Laboratory data

AgI (P63mc, β (wurtzite), 296 K) by measurement -> unit cell a = 4.599 Å, c = 7.52 Å
Gd3(BO3)2F3 (293 K) by measurement -> unit cell a = 12.52 Å, b = 6.232 Å, c = 8.369 Å
Ag1.65Mg0.68Al10.33O17 (β''-Al2O3) by measurement -> unit cell a = 5.63 Å, c = 33.421 Å
SrCa2In2O6 (Ca3In2O6 type) by measurement -> unit cell a = 11.046 Å, b = 16.63 Å, c = 3.279 Å
CsGeCl3 (Pm-3m, cubic, 448 K) by measurement -> unit cell a = 5.475 Å
AlPO4(H2O)2 (metavariscite, monoclinic, axis setting with a shortest) by measurement -> unit cell c = 8.45 Å
NaTlF4 (Fm-3m, fluorite type) by measurement -> unit cell a = 5.447 Å
Ba5(PO4)3Cl (P63/m, alforsite, natural mineral, about 20% of Ba replaced by Ca and Sr) by measurement -> unit cell a = 10.25 Å, c = 7.64 Å
Al2Si4O10(OH)2 (pyrophyllite, 2M1 mica) by measurement -> unit cell a = 5.14 Å, b = 8.9 Å, c = 18.55 Å
CaTe (Fm-3m, NaCl type, 298 K) by measurement -> unit cell a = 6.356 Å
HoMg2 (P63/mmc, MgZn2 type (C14)) by measurement -> unit cell a = 6.01 Å, c = 9.76 Å
Al2O3 (chi) by measurement -> unit cell a = 5.56 Å, c = 13.44 Å
Tc by measurement -> unit cell a = 2.737 Å, c = 4.395 Å
InTm (Pm-3m, CsCl type) by measurement -> unit cell a = 3.739 Å
KBaBP2O8 (I-42d, 298 K) by measurement -> unit cell a = 7.202 Å, c = 14.3 Å
Pu (δ′ (body-centered tetragonal), 738 K) by measurement -> unit cell a = 3.34 Å, c = 4.44 Å
Rb2.16Ti4(OH)1.84O2.16(SiO4)3(H2O)6 (P-43m, pharmacosiderite type, Rb-exchanged ivanyukite) by measurement -> unit cell a = 7.809 Å
MnSi (P213, B20, 298 K) by measurement -> unit cell a = 4.56 Å
Nd0.5Sr0.4Na0.1MnO3 (polycrystal, orthorhombic perovskite, Pbnm, 300 K) by measurement -> unit cell a = 5.464 Å, b = 5.449 Å, c = 7.643 Å
SrWO4 by measurement -> unit cell a = 5.411 Å, c = 11.924 Å
K2WO4 (Na2SO4(I) type, high-temperature hexagonal phase) by measurement -> unit cell a = 6.365 Å, c = 8.07 Å
Gd3Fe5O12 (Ia-3d, powder, garnet, glycine/nitrate ratio 1) by measurement -> unit cell a = 12.463 Å
Ca(OH)2 (P-3m1, brucite type, 299 K) by measurement -> unit cell a = 3.593 Å, c = 4.908 Å
Fe3AlC (Pm-3m, CaTiO3 type) by measurement -> unit cell a = 3.758 Å
La1.9Sr0.1CuO4 (I4/mmm, ceramic, K2NiF4 type, oxygen deficient, annealed in inert gas, nominal composition) by measurement -> unit cell a = 3.783 Å, c = 13.278 Å
Ba8Ti2.2Ta4.64O24 (8H perovskite) by measurement -> unit cell a = 5.804 Å, c = 18.912 Å
AmOCl by measurement -> unit cell a = 4 Å
LuGaCoO4 (R-3m, (1,1)-type) by measurement -> unit cell c = 25.19 Å
S (yellow, face-centered orthorhombic) by measurement -> unit cell a = 10.5 Å, b = 12.95 Å, c = 24.6 Å
ZnS (300 K) by measurement -> unit cell a = 5.41 Å
CaWO4 (scheelite) by measurement -> unit cell a = 5.243 Å, c = 11.376 Å
InGaZn6O9 (P63/mmc, (1,6)-type) by measurement -> unit cell a = 3.275 Å, c = 43.26 Å